Measured properties

| composition | refractive index, experimental |
|---|---|
| LiNbO3 (at 800 nm, in the basal plane) | 2.2571 |
| K2Pb(Si2O5)2 (at 589 nm, least principal value) | 1.59 |
| Ca3Si3O9(H2O) (at 589 nm, xonotlite, greatest principal value) | 1.593 |
| Pb3Sb(OH)6SO4AsO4(H2O)3 (at 589 nm, middle principal value) | 1.76 |
| CuCl (cubic (-43m)) | 1.93 |
| Na3NO3SO4(H2O) (at 589 nm, darapskite, least principal value) | 1.388 |
| Ag (film, at 1100 nm) | 0.16 |
| Mg(OH)2 (at 589 nm, brucite, single value) | 1.5617 |
| Na2HPO4(H2O)7 (at 589 nm, middle principal value, 298 K) | 1.4424 |
| Ge (amorphous, at 780 nm, 300 K) | 4.73 |
| MgF2 (at 1014 nm, greatest principal value) | 1.3855 |
| Ca3Si2O7(H2O)3 (at 589 nm, foshallassite, single listed index) | 1.542 |
| Ca2Mn2B4O7(OH)6 (at 589 nm, roweite) | 1.658 |
| KCl (at 435.8 nm) | 1.5043 |
| YAlO3 (at 365 nm) | 1.95 |
| Au (at 1240 nm) | 0.13 |
| SiO2 (amorphous, film, CVD from TEOS at 700 °C) | 1.46 |
| ZnSe (film, at 500 nm) | 2.74 |
| CaMg0.1Fe0.9Si2O6 (C2/c, at 589 nm, hedenbergite, minor Al2O3, Fe2O3 and excess MgSiO3/FeSiO3 neglected in composition; averaged over similar samples, greatest principal value) | 1.7506 |
| Al2O3 (at 56689 nm, sapphire, in the basal plane) | 3.2113 |
| Na4ClSi3Al3O12 (at 589 nm, sodalite, natural sample) | 1.4837 |
| Na2Ti2Si2O9 (at 589 nm, lorenzenite, greatest principal value) | 2.03 |
| Ca2Al(PO4)2OH (at 589 nm, middle principal value) | 1.671 |
| Fe2Al4Si5O18 (at 589 nm, sekaninaite, orthorhombic) | 1.57 |
| BN (at 589 nm, hexagonal, graphite type, along c) | 1.72 |
| AlSb (F-43m, sphalerite, far infrared, below TO phonon (static), 298 K) | 3.35 |
| H2O (at 589.3 nm, ice, along c, 273 K) | 1.313 |
| Se (at 690 nm, along c) | 4.4723 |
| ZnS (single value) | 2.37 |
| CaNi(CN)4(H2O)5 (at 546 nm, orthorhombic, least principal value) | 1.5515 |
| LuF3 (at 589 nm, least principal value) | 1.553 |
| LiB3O5 (at 589 nm, middle principal value) | 1.6023 |